[lab-measured] MgF2 (film, evaporated film): breakdown field = 2 MV/cm
[lab-measured] GdScO3 (film, epitaxial film): breakdown field = 1.2 MV/cm
[lab-measured] BeO (P63mc, wurtzite): breakdown field = 0.118 MV/cm
[lab-measured] SiO2 (amorphous, film, CVD from SiCl2H2+N2O at 900 C, contains chlorine): breakdown field = 10 MV/cm
[lab-measured] AlN (ceramic, 2.4 mm thick): breakdown field = 0.13 MV/cm
[lab-measured] C (Fd-3m, diamond): breakdown field = 2 MV/cm
[lab-measured] Si (1e+15 carriers per cm³, critical junction field, lightly doped side of p-n junction): breakdown field = 0.3 MV/cm
[lab-measured] Si3N4 (amorphous, film, CVD from SiH4 and NH3, 835 C boat temperature): breakdown field = 9.5 MV/cm
[lab-measured] SiO2 (amorphous, film, photo-CVD film on InP, deposited at 250 C): breakdown field = 7 MV/cm
[lab-measured] SiC (F-43m, 3C): breakdown field = 2.1 MV/cm
[lab-measured] Pb0.79Ba0.11La0.1(Zr0.9Ti0.1)O3 (film, 1.5 um thick, sol-gel on LNO/Si): breakdown field = 2.3 MV/cm
[lab-measured] BeO (99.5% pure): breakdown field = 0.102 MV/cm
[lab-measured] Si (avalanche, doped, doping level misprinted in source, 298 K): breakdown field = 0.38 MV/cm
[lab-measured] ZrO2 (film): breakdown field = 1 MV/cm
[lab-measured] Al2O3 (film, spin-coated from solution): breakdown field = 2.83 MV/cm
[lab-measured] Ge (approximate, 298 K): breakdown field = 0.08 MV/cm
[lab-measured] SrTiO3 (film, 300 nm sol-gel film on Pt/Si): breakdown field = 3.5 MV/cm
[lab-measured] Si3N4 (amorphous, film, high-temperature CVD film): breakdown field = 10 MV/cm
[lab-measured] C (diamond, approximate): breakdown field = 5 MV/cm
[lab-measured] Bi2O3 (film, reactively sputtered): breakdown field = 0.7 MV/cm
[lab-measured] NaCl (at 690 nm, laser-induced, optical field): breakdown field = 2.3 MV/cm
[lab-measured] BN (hexagonal): breakdown field = 7 MV/cm
[lab-measured] In0.53Ga0.47As (avalanche critical field): breakdown field = 0.2 MV/cm
[lab-measured] AlN (P63mc, ceramic, wurtzite): breakdown field = 0.1 MV/cm
[lab-measured] NaBr (average of several sources, depends on thickness and test geometry, 298 K): breakdown field = 0.8 MV/cm
[lab-measured] MgF2 (film, evaporated): breakdown field = 2 MV/cm
[lab-measured] Hf0.5Zr0.5O2 (film, 6.9 nm thick, TaN electrodes): breakdown field = 3.9 MV/cm
[lab-measured] Si3N4 (amorphous, 300 K): breakdown field = 6 MV/cm
[lab-measured] Ta2O5 (film, reactively sputtered): breakdown field = 1 MV/cm
[lab-measured] Si (Fd-3m, diamond, approximate, undoped or low doped): breakdown field = 0.3 MV/cm
[lab-measured] Al2O3 (ceramic, about 99.6% pure alumina substrate): breakdown field = 0.2 MV/cm
[lab-measured] BeO (ceramic, 99.5% pure, average RMS at 60 Hz): breakdown field = 0.102 MV/cm